## LaBGeO5 (at 589.3 nm, undoped, along c, 296 K)
Measured results
refractive index: 1.9

## ZnS (powder, pigment, single average value)
Measured results
refractive index: 2.4

## CaLa2(SiO4)2 (at 589 nm, middle principal value)
Measured results
refractive index: 1.9

## ZrSiO4 (zircon, rounded to one decimal, opacifier crystals in glaze)
Measured results
refractive index: 2

## Cs2Th3F14 (at 589 nm, least principal value)
Measured results
refractive index: 1.5

## MgO (polycrystal, pressed powder, infrared, 0.5-8.0 um window range)
Measured results
refractive index: 1.7

## CaF2 (mean index, rounded)
Measured results
refractive index: 1.4

## Ca2Mg2Fe4Al4Si2O20 (at 589 nm, dorrite, natural sample, Mg-poor and Fe-rich versus ideal, greatest principal value)
Measured results
refractive index: 1.9